Reported measurements

formula	density (lab-measured) [g/cm³]
Ca9B26O46Cl4(H2O)25 (ruitenbergite, monoclinic)	2.13
Na6Sn4Se11(H2O)22 (monoclinic, calculated from lattice parameters)	2.629